{"formula": "Pd (sublimation enthalpy at 298.15 K, centre of reported values, 298.15 K)", "source": "measured", "cohesive energy [kJ/mol]": 377}
{"formula": "Ta (0 K)", "source": "measured", "cohesive energy [kJ/mol]": 781}
{"formula": "Os (atomization enthalpy of standard state, 298 K)", "source": "measured", "cohesive energy [kJ/mol]": 787}
{"formula": "SnO2 (standard enthalpy of atomisation at 298 K, 298 K)", "source": "measured", "cohesive energy [kJ/mol]": 1381.1}
{"formula": "Be (enthalpy of atomisation at 298 K, 298.15 K)", "source": "measured", "cohesive energy [kJ/mol]": 324.3}
{"formula": "Si (enthalpy of sublimation at 25 C, 298 K)", "source": "measured", "cohesive energy [kJ/mol]": 450.1}
{"formula": "Ti (sublimation enthalpy at 298.15 K, 298 K)", "source": "measured", "cohesive energy [kJ/mol]": 470}
{"formula": "Ta (atomization enthalpy at 298 K, not 0 K, 298 K)", "source": "measured", "cohesive energy [kJ/mol]": 782}
{"formula": "Sn (standard enthalpy of atomisation at 298 K, 298 K)", "source": "measured", "cohesive energy [kJ/mol]": 302}
{"formula": "Sc (hcp, atomization enthalpy at 298.15 K, not 0 K, 298.15 K)", "source": "measured", "cohesive energy [kJ/mol]": 381.6}
{"formula": "Dy (enthalpy of formation of monatomic gas)", "source": "measured", "cohesive energy [kJ/mol]": 291}
{"formula": "W (standard enthalpy of atomization)", "source": "measured", "cohesive energy [kJ/mol]": 844}
{"formula": "Dy (0 K)", "source": "measured", "cohesive energy [kJ/mol]": 293}
{"formula": "Co (atomization enthalpy at 298 K, 298 K)", "source": "measured", "cohesive energy [kJ/mol]": 425}
{"formula": "Cs (Im-3m, enthalpy of atomisation)", "source": "measured", "cohesive energy [kJ/mol]": 76.5}
{"formula": "Ag (standard enthalpy of atomization)", "source": "measured", "cohesive energy [kJ/mol]": 284.9}
{"formula": "Re (standard atomisation enthalpy at 298 K, 298 K)", "source": "measured", "cohesive energy [kJ/mol]": 774}
{"formula": "Zn (enthalpy of atomisation at 298 K, 298 K)", "source": "measured", "cohesive energy [kJ/mol]": 130.4}
{"formula": "Mn (enthalpy of atomisation)", "source": "measured", "cohesive energy [kJ/mol]": 280.7}
{"formula": "Li (Im-3m, bcc)", "source": "measured", "cohesive energy [kJ/mol]": 158}
{"formula": "Te (enthalpy of atomization from standard state, 298 K)", "source": "measured", "cohesive energy [kJ/mol]": 197}
{"formula": "Sr (heat of sublimation at 25 C, 298 K)", "source": "measured", "cohesive energy [kJ/mol]": 177.1}
{"formula": "CaCl2 (standard enthalpy of atomisation, 298 K)", "source": "measured", "cohesive energy [kJ/mol]": 1217.4}
{"formula": "Ba (sublimation enthalpy at 298 K, 298 K)", "source": "measured", "cohesive energy [kJ/mol]": 179.1}
{"formula": "Sn (standard enthalpy of atomisation, 298 K)", "source": "measured", "cohesive energy [kJ/mol]": 302}
{"formula": "Gd (enthalpy of atomization)", "source": "measured", "cohesive energy [kJ/mol]": 398}
{"formula": "Er (standard enthalpy of atomization)", "source": "measured", "cohesive energy [kJ/mol]": 317.7}
{"formula": "Ta (Im-3m, bcc, sublimation enthalpy at 298 K, 298 K)", "source": "measured", "cohesive energy [kJ/mol]": 782}
{"formula": "Na2CO3 (enthalpy of atomisation at 298.15 K, 298.15 K)", "source": "measured", "cohesive energy [kJ/mol]": 2809.5}
{"formula": "S (atomisation enthalpy at 298.15 K, 298 K)", "source": "measured", "cohesive energy [kJ/mol]": 278.8}
{"formula": "K", "source": "measured", "cohesive energy [kJ/mol]": 89.6}
{"formula": "Re (atomisation enthalpy at 298 K, 298 K)", "source": "measured", "cohesive energy [kJ/mol]": 774}